Experimental results

Si (isoconcentration diffusion, uniform As doping about 2.6e20 cm-3, for As, 1221 K) | measured | diffusion coefficient 2.2e-14 cm²/s
Si (approximate, for Ca, 1373 K) | measured | diffusion coefficient 6e-14 cm²/s
Cr2S3 (self-diffusion, for Cr, 1273 K) | measured | diffusion coefficient 1e-07 cm²/s
Fe (austenite, 1 at% C, for C, 1273 K) | measured | diffusion coefficient 2.87e-07 cm²/s